Measured properties

Experiments find that NaN(NO2)2 has a formation enthalpy of -229.87 kJ/mol. Experiment gives TaBr5 (Pbam, orthorhombic, 298 K) a formation enthalpy of -598.3 kJ/mol. Experiment gives BiCl3 (298 K) a formation enthalpy of -379.1 kJ/mol. Experiment gives CaI2 (298 K) a formation enthalpy of -533 kJ/mol.